Experimental results

Researchers measured MnBi (high-temperature phase, quenched) and found that its Curie temperature is 180 °C.

Researchers measured Fe0.513Co0.487 (50 wt% Co) and found that its Curie temperature is 980 °C.

When Ba2Zn2Fe12O22 is measured, the Curie temperature is 127 °C.

Researchers measured Mg1.7Fe0.6V0.7O4 (Fd-3m, spinel, slowly cooled) and found that its Curie temperature is -190 °C.

When Li0.6Fe2.2Ti0.2O4 (ceramic, spinel) is measured, the Curie temperature is 602 °C.

When Fe1.5Ti0.5O3 (titanohematite, approximate, cation-ordered ferrimagnetic solid solution) is measured, the Curie temperature is 200 °C.

When Fe0.513Co0.487 (nominal 50% Co by weight) is measured, the Curie temperature is 980 °C.

When Fe2O3 (R-3c, haematite, weak ferromagnetism of canted antiferromagnet) is measured, the Curie temperature is 675 °C.

When SrFe12O19 (commercial permanent magnet) is measured, the Curie temperature is 450 °C.

Researchers measured BaFe11.6Co0.2Zr0.2O19 (powder, M-type hexaferrite, treated at 975 C) and found that its Curie temperature is 403 °C.

When MnBi (low-temperature phase (LTP), first-order transition, coincides with phase decomposition) is measured, the Curie temperature is 360 °C.

Researchers measured Mg0.95Mn0.19Ni0.4Ti0.4Fe1.06O4 (ceramic) and found that its Curie temperature is 158 °C.

When Fe0.717Al0.283 (16 wt% Al, approximate composition) is measured, the Curie temperature is 350 °C.

Researchers measured Ni0.6Zn0.4Fe2O4 (spinel) and found that its Curie temperature is 360 °C.

When FeRh (Pm-3m, CsCl type, about 50 at% Fe; ferromagnetic only above 60 C) is measured, the Curie temperature is 400 °C.

Researchers measured Fe3O4 (magnetite, approximate, natural nearly pure magnetite grains in pyroxenite and dyke rock) and found that its Curie temperature is 580 °C.